Experimental results

Experiment gives C (P63/mmc, graphite, theoretical (X-ray) density) a density of 2.266 g/cm³.

Experiments find that Cu (wire, 293 K) has a density of 8.96 g/cm³.

Experiment gives I2 (orthorhombic) a density of 4.942 g/cm³.

Experiment gives CsIO3 (293 K) a density of 4.934 g/cm³.

Experiment gives Mg2B2O5 (P21/c, suanite, measured specific gravity) a density of 2.91 g/cm³.

Experiments find that Cu5FeS6 (idaite, hexagonal) has a density of 4.2 g/cm³.

Experiments find that Ba(Sc0.67U0.33)O3 (perovskite, from unit-cell volume) has a density of 6.38 g/cm³.

Experiment gives SiI4 (Pa-3, cubic, 194 K) a density of 4.198 g/cm³.

Experiment gives Pt (given as specific gravity, 293 K) a density of 21.4 g/cm³.

Experiments find that Nb2N (hcp) has a density of 8.08 g/cm³.

Experiment gives TlGaGeS4 (orthorhombic, experimental) a density of 4.43 g/cm³.

Experiments find that Cu2Pb5(SO4)3(CO3)(OH)6 (caledonite, X-ray density from cell) has a density of 5.68 g/cm³.

Experiments find that LiAl(SiO3)2 (monoclinic (spodumene)) has a density of 3.18 g/cm³.

Experiments find that CaF2 (Fm-3m, fluorite, red, uranium-doped) has a density of 3.181 g/cm³.

Experiment gives Na0.48Bi0.48Ba0.04TiO3 (R3c, ceramic, rhombohedral perovskite, X-ray density) a density of 5.99 g/cm³.

Experiments find that NaNH2 has a density of 1.4 g/cm³.